Laboratory data

Measurements on PS(NH2)3 (amorphous) yield a density of 1.7 g/cm³. Measurements on SrCl2 (298 K) yield a density of 3.1 g/cm³. By experiment, one obtains for LaCe(CO3)3(H2O)8 (Pccn, lanthanite, calculated from cell) a density of 2.8 g/cm³. By experiment, one obtains for TiC (face-centered cubic, theoretical density) a density of 4.9 g/cm³. By experiment, one obtains for ZrB12 (Fm-3m, UB12 type, theoretical density from lattice constant) a density of 3.6 g/cm³. By experiment, one obtains for Rb2MoO4 (Pnma, powder, II, orthorhombic, Pmcn setting) a density of 3.8 g/cm³. By experiment, one obtains for CePO4 (monazite) a density of 5.2 g/cm³. Measurements on Pt0.848Ir0.152 yield a density of 22 g/cm³. By experiment, one obtains for Mg10Si3O14(OH)4 (superhydrous phase B) a density of 3.3 g/cm³. By experiment, one obtains for Tl (printed as specific gravity) a density of 12 g/cm³. Measurements on PbF2 (Fm-3m, fluorite, 296.55 K) yield a density of 7.7 g/cm³. Measurements on CsI (cubic, Tl-doped scintillator) yield a density of 4.5 g/cm³.